Experimental results

compound & method & band gap [eV] \\
\hline
SiO2 (amorphous, film, ion-beam sputtered) & experiment & 8.3 \\
Sr2CdGe2OS6 (tetragonal) & experiment & 3.62 \\
Cu2O (direct, dipole-forbidden; yellow exciton series limit, exciton absorption series) & experiment & 2.17 \\
CdSe (direct, approximate) & experiment & 1.74 \\
GaN (F-43m, zincblende, direct, modulated photoreflectance) & experiment & 3.23 \\
KTaO3 (Pm-3m, perovskite, cubic, first of two analyses, Faraday effect, 286 K) & experiment & 3.77 \\
Si (Fd-3m, diamond, indirect) & experiment & 1.17 \\
Sc2O3 (Ia-3) & experiment & 5.9 \\
CuGaSe2 (film, solar cell absorber layer) & experiment & 1.68 \\
ZnS (direct, 298 K) & experiment & 3.84 \\
In2Se3 (β) & experiment & 1.31 \\
BaTiO3 (perovskite, approximate) & experiment & 3.3 \\